Experiments find that MgF2 (along c) has a static permittivity of 4.826.